Laboratory data

## KCl (for Cl)
Measured results
vacancy migration energy: 0.9 eV

## BaTi0.995Mg0.005O2.995 (ceramic, from dielectric relaxation, for O, 673 to 773 K)
Measured results
vacancy migration energy: 1.08 eV

## Ba0.5Sr0.5Co0.8Fe0.2O3 (cubic perovskite, oxygen-deficient (O3-delta), activation energy of vacancy diffusion coefficient, for O)
Measured results
vacancy migration energy: 0.47 eV

## Ag0.9186Zn0.0814 (single vacancies)
Measured results
vacancy migration energy: 0.64 eV

## KCl (analysis with Debye-Hückel interactions, for K)
Measured results
vacancy migration energy: 0.76 eV

## LiF (cation migration, for Li)
Measured results
vacancy migration energy: 0.7 eV

## KCl (for K)
Measured results
vacancy migration energy: 0.79 eV

## NaCl (for Na)
Measured results
vacancy migration energy: 0.8 eV

## Cu (stage III, after electron irradiation)
Measured results
vacancy migration energy: 0.7 eV

## NaBr (for Br)
Measured results
vacancy migration energy: 1.18 eV

## CsI (cation vacancy motion enthalpy, for Cs)
Measured results
vacancy migration energy: 0.6 eV

## MgO (from activation energy of Mg vacancy mobility times T, for Mg)
Measured results
vacancy migration energy: 2.28 eV

## Au
Measured results
vacancy migration energy: 0.74 eV

## W (Im-3m, bcc, diffusion activation energy minus positron vacancy formation energy)
Measured results
vacancy migration energy: 1.5 eV

## NaCl (for Cl)
Measured results
vacancy migration energy: 0.77 eV

## Ni
Measured results
vacancy migration energy: 1.05 eV